According to lab measurements, Mg2Al4Si5O18 (ceramic, cordierite, derived from measured Young's and shear moduli, 97% dense) has a Poisson's ratio of 0.312.
In the laboratory, CsI shows a Poisson's ratio of 0.26.